Values from experiment

formula	resistivity (measured) [μΩ cm]
Pb	21.7
Ca (298 K)	3.45